Reported measurements

CaSO4(H2O)2 (gypsum, average over crystal directions, 298 K) by measurement -> longitudinal speed of sound 5800 m/s